CuIn3Se5
Band gap: 1.21 eV

Cu2ZnSiS4
Band gap: 3.04 eV